Experimental results

Measurements on HgTe (0 K term of linear temperature dependence, with CdTe, 0 K) yield a size of the valence band offset of 570 meV. Measurements on InP (superlattice, with Ga0.47In0.53As, Ga0.47In0.53As's edge is higher) yield a size of the valence band offset of 346 meV.